- SiO2 (amorphous, silica glass): density (measured) 2.2 g/cm³